CuTe2I (Eg = 1.2 eV) is a semiconductor. Te2I is characterized by a gap of approximately 0.69 eV.